Reported measurements

compound & method & band gap [eV] \\
\hline
Ga6Sb5Te (optical transmission, 300 K) & experiment & 0.65 \\
SiC (4H, indirect, 300 K) & experiment & 3.3 \\
MgO & experiment & 7.6 \\
LiAlB14 (Imma, orthorhombic, indirect, optical absorption, 300 K) & experiment & 1.82 \\
AlAs (F-43m, zincblende, indirect, excitonic gap, photoluminescence, 77 K) & experiment & 2.22 \\
Al0.40Ga0.60As (film, band-edge photoluminescence peak energy, composition by AES, photoluminescence, 296 K) & experiment & 1.92 \\
GaP (F-43m, zincblende, 0 K) & experiment & 2.35 \\
InAs (from conductivity slope or optical absorption edge, not stated which, 298 K) & experiment & 0.33 \\
CdIn2Se4 (β, indirect, unpolarized, absorption, 300 K) & experiment & 1.3 \\
CdS (F-43m, film, zinc blende, direct, E0 reflectivity peak energy, reflectivity, 298 K) & experiment & 2.5 \\
ZrS2 (n-type) & experiment & 1.68 \\
ZnSnP2 (chalcopyrite, direct, lowest interband transition A) & experiment & 1.66 \\